Measured properties

- CsCuCl3 (fit above 420 K Jahn-Teller transition, along a): Curie-Weiss temperature (experimental) 62.6 K
- Dy: Curie-Weiss temperature (experimental) 157 K
- CeRu2Si2 (I4/mmm, ThCr2Si2 type, Curie-Weiss form above 20 K, along c): Curie-Weiss temperature (experimental) -12 K
- MnCl2 (perpendicular component): Curie-Weiss temperature (experimental) -3.3 K
- Cu3(CO3)2(OH)2 (monoclinic): Curie-Weiss temperature (experimental) -10 K
- Tb2O1.8F0.2Bi (polycrystal, nominal 10% F on O site): Curie-Weiss temperature (experimental) -22.4 K
- K2UF6 (fit above 198 K): Curie-Weiss temperature (experimental) -108 K
- UFe4P12 (Im-3, filled skutterudite, Curie-Weiss fit above 400 K): Curie-Weiss temperature (experimental) -98 K
- GdScO3 (approximate, Curie-Weiss fit 1.2-80 K): Curie-Weiss temperature (experimental) -6 K
- UF5(XeF6): Curie-Weiss temperature (experimental) -55 K
- Cs2MnF5(H2O) (Curie-Weiss fit, high-temperature region): Curie-Weiss temperature (experimental) -360 K
- EuCu2P2 (I4/mmm, ThCr2Si2 type, about 13% Cu-deficient sample): Curie-Weiss temperature (experimental) 46 K
- U(In0.4Sn0.6)3: Curie-Weiss temperature (experimental) -9 K
- AmO2 (Fm-3m, polycrystal, fluorite, fit 15-40 K): Curie-Weiss temperature (experimental) -21 K
- HoAl3: Curie-Weiss temperature (experimental) -26 K
- RbMnF4(H2O) (C2/c): Curie-Weiss temperature (experimental) -58 K
- TmFe6Ge6: Curie-Weiss temperature (experimental) 121 K
- Dy2(SO4)3(H2O)8: Curie-Weiss temperature (experimental) -5 K
- Ce: Curie-Weiss temperature (experimental) -37 K
- K2ReCl6: Curie-Weiss temperature (experimental) -55 K
- Ho4Au (amorphous, splat-cooled foil, high-temperature Curie-Weiss fit): Curie-Weiss temperature (experimental) 50 K
- NaPrMnWO6 (P21): Curie-Weiss temperature (experimental) -34 K
- SmMn4Al8 (I4/mmm, ThMn12 type): Curie-Weiss temperature (experimental) -18 K
- Ho2PdSi3: Curie-Weiss temperature (experimental) 5 K
- CuCl2: Curie-Weiss temperature (experimental) -78 K
- HoSb (Fm-3m): Curie-Weiss temperature (experimental) -2.4 K
- K3Cr(NCS)6(H2O)4: Curie-Weiss temperature (experimental) 0 K
- Er0.9Pr0.1 (polycrystal): Curie-Weiss temperature (experimental) 40.1 K
- (NH4)Fe3(SO4)2(OH)6 (R-3m, jarosite): Curie-Weiss temperature (experimental) -812 K
- MnWO4 (P2/c, monoclinic): Curie-Weiss temperature (experimental) -71 K
- BaCuRu5O11 (P63/m, R-type ferrite, Curie-Weiss fit above 50 K with temperature-independent term): Curie-Weiss temperature (experimental) -191.3 K
- Li2Mn2(MoO4)3 (from main Mn2+ resonance line): Curie-Weiss temperature (experimental) -69 K